K3Fe(CN)6 was studied experimentally, and its formation enthalpy equals -54.75 kcal/mol. As measured, ScF3 (298 K) is found to have a formation enthalpy of -367 kcal/mol. Be2O(OH)2 (precipitate) was studied experimentally, and its formation enthalpy equals -366.2 kcal/mol. TiSi (orthorhombic) was studied experimentally, and its formation enthalpy equals -39.2 kcal/mol. As measured, PtI4 (298 K) is found to have a formation enthalpy of -17.1 kcal/mol. As measured, CaSe (Fm-3m, NaCl type, 298 K) is found to have a formation enthalpy of -88 kcal/mol. CaSO4 (soluble α, 298 K) was studied experimentally, and its formation enthalpy equals -340.64 kcal/mol. As measured, CrO3 (298 K) is found to have a formation enthalpy of -145.8 kcal/mol. As measured, DyCl3 (β, 298 K) is found to have a formation enthalpy of -237.5 kcal/mol. As2Te3 (298 K) was studied experimentally, and its formation enthalpy equals -9 kcal/mol. As measured, Pd(CN)2 (298 K) is found to have a formation enthalpy of 52.1 kcal/mol. CaC2 (298 K) was studied experimentally, and its formation enthalpy equals -14.5 kcal/mol. Mn2O3 was studied experimentally, and its formation enthalpy equals -232.7 kcal/mol. As measured, TiF3 (298 K) is found to have a formation enthalpy of -335.2 kcal/mol. As measured, MoCl3 is found to have a formation enthalpy of -94 kcal/mol. PuBr3 (298 K) was studied experimentally, and its formation enthalpy equals -187.7 kcal/mol.